Laboratory data

Y2Ni7 | experimental | saturation moment per atom 0.0257 μB
La1.2Sr1.8Mn2O7 (film, 327 structure, laser-ablated c-axis oriented film, composition of target, 5 K) | experimental | saturation moment per atom 0.33 μB
GdCo5 (0 K) | experimental | saturation moment per atom 0.2 μB
Fe0.919Pt0.081 | experimental | saturation moment per atom 2.36 μB
PtCo (disordered fcc, disordered alloy, average moment, 298 K) | experimental | saturation moment per atom 1.04 μB
ThFe3 (R-3m, PuNi3 type, 0 K) | experimental | saturation moment per atom 1.03 μB
Fe (Im-3m, film, bcc, 1.2 nm film on V(110), Cr capped, 2 K) | experimental | saturation moment per atom 2 μB
CuCr2S4 (Fd-3m, spinel, 4 K) | experimental | saturation moment per atom 0.654 μB
Ni (fcc) | experimental | saturation moment per atom 0.616 μB
PdPtF6 (R-3, LiSbF6 type, 4.2 K) | experimental | saturation moment per atom 0.212 μB
Sc2FeRh5B2 (maximum measured value, 1.7 K) | experimental | saturation moment per atom 0.33 μB
Zn0.4Ge0.6Ni1.2Fe0.8O4 (spinel, 298 K) | experimental | saturation moment per atom 0.09 μB
Co3B (Pnma, Fe3C type) | experimental | saturation moment per atom 0.833 μB
MnBi (P63/mmc, NiAs type, extrapolated to 0 K, 0 K) | experimental | saturation moment per atom 1.98 μB
GdNi2 (Fd-3m, cubic Laves, 4.2 K) | experimental | saturation moment per atom 2.37 μB
Fe3O4 (magnetite) | experimental | saturation moment per atom 0.581 μB
Fe3O4 (magnetite, extrapolated to 0 K, 0 K) | experimental | saturation moment per atom 0.586 μB
Co0.9Zn0.1Fe2O4 (spinel) | experimental | saturation moment per atom 0.557 μB
HoFeO3 (powder, orthorhombic distorted perovskite, net moment from canted Ho moments, along [100], 1.25 K) | experimental | saturation moment per atom 0.68 μB
CuRhMnO4 (spinel, 4.2 K) | experimental | saturation moment per atom 0.336 μB
Na5Co3F14 (powder, extrapolated to 0 K) | experimental | saturation moment per atom 0.141 μB
PbFe12O19 (M-type hexaferrite, 0 K) | experimental | saturation moment per atom 0.581 μB
Rh2MnSn (Fm-3m, L2_1 Heusler, at 66 kOe, 4.2 K) | experimental | saturation moment per atom 0.775 μB
NiCo2O4 (spinel) | experimental | saturation moment per atom 0.179 μB